Li2S2O6(H2O) (at 589 nm, middle principal value) | experimental | refractive index 1.5602
RbH2AsO4 (at 546 nm, in the basal plane) | experimental | refractive index 1.5613